Measured properties

compound, source, refractive index
"LiNbO3 (at 3051.48 nm, grown from congruent melt, Li/Nb = 0.946, along c, 297.5 K)", measured, 2.1
"C (at 589 nm, diamond, 298 K)", measured, 2.4
"KNbO3 (at 1064.2 nm, along a)", measured, 2.2
Na2HAsO4(H2O)12 (single listed value), measured, 1.4
"Y3Al5O12 (at 550 nm, garnet, Ce-doped)", measured, 1.8
"CaAl4O7 (C2/c, approximate, 0.4% Nd)", measured, 1.6
"Pt (film, at 1000 nm, sputtered)", measured, 3.4
"CuAl4(SO4)(OH)12(H2O)3 (P21, at 589 nm, chalcoalumite, greatest principal value)", measured, 1.5
"Ba2NaNb5O15 (at 532.1 nm, orthorhombic, least principal value, 298 K)", measured, 2.3
"Si (polycrystal, at 600 nm, polysilicon film, approximate)", measured, 4.1
"H2Ca5(AsO4)4(H2O)9 (at 589 nm, middle principal value)", measured, 1.6
"Li(N2H5)BeF4 (at 468 nm, middle principal value)", measured, 1.4
"SiO2 (amorphous, fumed silica)", measured, 1.5
"GaAs (at 1367 nm, 293 K)", measured, 3.4
"LiIO3 (at 632.8 nm, along c, 298 K)", measured, 1.7
InP (at 403 nm), measured, 4.4
"ZrO2 (film, at 633 nm)", measured, 2.2
"LiTaO3 (at 1000 nm, in the basal plane)", measured, 2.1
"CuAlSe2 (at 500 nm, in the basal plane)", measured, 2.8
"LiB3O5 (Pna21, at 1064 nm, orthorhombic, greatest principal value)", measured, 1.6
"NH4H2PO4 (at 600 nm, in the basal plane)", measured, 1.5
GaSb (at 488 nm), measured, 4.3
"Ca3Al2(SiO4)3 (Ia-3d, grossularite garnet, gemstone)", measured, 1.7
"InAs (at 195 nm, cubic)", measured, 1.6
"CsTiOAsO4 (at 633 nm, greatest principal value)", measured, 2
"CaHAsO4(H2O) (at 589 nm, haidingerite, single value)", measured, 1.6
"Ca2SiO2(OH)3F (at 589 nm, bultfonteinite, greatest principal value)", measured, 1.6
InSb (at 28000 nm), measured, 3.7
"S (at 589 nm, alpha, orthorhombic, middle principal value)", measured, 2
"SiO0.32N1.26 (amorphous, film)", measured, 1.9
"Na2SO4 (thenardite, red light, middle principal value)", measured, 1.5
"KAlOCO3(H2O) (at 589 nm, greatest principal value)", measured, 1.5